compound	microindentation hardness (experimental) [GPa]
Al39.6O59.7Cr0.7 (amorphous, film, as-deposited by electron-beam evaporation)	11